Measured properties

| composition | density [g/cm³], lab-measured |
|---|---|
| AlB10 (orthorhombic) | 2.5 |